Measured properties

Q: What unit cell has been measured for Sn8.65Pb0.35Bi4Se15 (monoclinic)?
A: a = 13.87 Å, b = 4.2 Å, c = 26.86 Å.